Experiment gives Si0.67CN0.8 (amorphous, polymer-derived, load 250 mN, approximate) a Young's modulus of 121 GPa.

Experiments find that Al (polycrystal, rolled, approximate, 298 K) has a Young's modulus of 70 GPa.

Experiments find that Pd (isotropic mean value) has a Young's modulus of 121 GPa.

Experiment gives Ho a Young's modulus of 67.08 GPa.

Experiment gives Cu (film, 1 um film, annealed at 750 C, wrinkled) a Young's modulus of 116 GPa.

Experiment gives Mo (Im-3m, bcc) a Young's modulus of 330 GPa.

Experiments find that ZnS (polycrystal, cubic, CVD, hot isostatically pressed, multispectral grade) has a Young's modulus of 88 GPa.

Experiments find that Ni (99.8% pure, 300 K) has a Young's modulus of 214 GPa.

Experiments find that MoSi2 (ceramic, sintered, ca. 5% porosity) has a Young's modulus of 406 GPa.

Experiments find that ZrC (cubic) has a Young's modulus of 360 GPa.

Experiments find that Zn (polycrystal, rolled, 298 K) has a Young's modulus of 82 GPa.

Experiment gives Ni78Si10B12 (amorphous) a Young's modulus of 78 GPa.

Experiment gives Cu (Hill average from measured single-crystal constants, 298 K) a Young's modulus of 128.3 GPa.

Experiments find that ZnS (F-43m, zinc blende) has a Young's modulus of 74.5 GPa.

Experiments find that Cu (99.99% Cu) has a Young's modulus of 128 GPa.

Experiment gives Al2O3 (ceramic, 99.9% pure, sintered) a Young's modulus of 386 GPa.